Laboratory data

Experiments find that SrSO4 (celestine, field along vibration direction of greatest refractive index, greatest principal value) has a static permittivity of 7.7.